Experimental results

compound	refractive index (measured)
Ba2Al4(CO3)4(OH)8(H2O)3 (at 589 nm, dresserite, greatest principal value)	1.601
Pt(NH3)2(NO2)2 (at 589 nm, monoclinic, cis isomer, least principal value)	1.711
SiC (at 589 nm, moissanite (hexagonal), in the basal plane)	2.654
Na0.44Ca0.56Al1.56Si2.44O8 (at 589 nm, labradorite, least principal value)	1.556
KIO3 (at 589 nm, least principal value)	1.7
K5Sm(SO4)4 (at 591 nm, least principal value)	1.552
TiO2 (P42/mnm, at 620 nm, rutile, along c)	2.88
MgFe2O4 (at 589 nm, magnesioferrite)	2.39
Ca0.8Li0.3Al10.7O17 (R-3m, film, β''-Al2O3 type, single-crystal film, in the basal plane)	1.702
K5Pr(SO4)4 (at 488 nm, greatest principal value)	1.59
GaAs (F-43m, at 5300 nm, zincblende)	3.3
Ge (at 700 nm)	5.15
MnWO4 (at 589 nm, huebnerite)	2.22
MgSO4(H2O)7 (P212121, at 589 nm, epsomite, least principal value)	1.433
HgCl2 (at 589 nm)	1.8
Ca2Mg5Si8O22(OH)2 (at 589 nm, tremolite, natural gem material, Lelatema, Tanzania, least principal value)	1.608
NaAl11O17 (β-Al2O3 type, greatest principal value)	1.69
HKMg2B12O21(H2O)9 (at 589 nm, kaliborite, greatest principal value)	1.55
K2CO3 (anisotropic crystal)	1.531
BaF2 (mid-infrared)	1.4
Cu (at 365 nm, bulk copper)	1.0719
CdS (P63mc, at 1150 nm, wurtzite, along c)	2.336
SiO2 (amorphous, at 589 nm, IR grade)	1.4586
KNO3 (at 589 nm, saltpeter, greatest principal value)	1.5064
ZnGeP2 (I-42d, chalcopyrite)	3.09
SiO2 (amorphous, at 4167 nm, glass)	1.383
CaB2O4(H2O)5 (at 589 nm, pentahydroborite, middle principal value)	1.536
Y2O3 (film, at 330 nm, substrate 250 C)	1.89
BiFeO3 (film, at 780 nm)	2.6
(NH4)4Pu(SO4)4(H2O)2 (at 589 nm, middle principal value)	1.551
Na0.5Ca0.5Al1.5Si2.5O8 (P-1, at 589 nm, labradorite, least principal value)	1.555
MgAlBO4 (at 589 nm, sinhalite, least principal value)	1.668